Measured properties

formula & method & formation enthalpy [kJ/mol] \\
\hline
Mn3Si (cubic, 298 K) & experiment & -110.5 \\
VO2 (298 K) & experiment & -716.1 \\